Experiment gives Mn0.98CoGe (polycrystal, as-prepared, furnace-cooled; martensitic transition at 314 K) a Curie temperature of 303 K.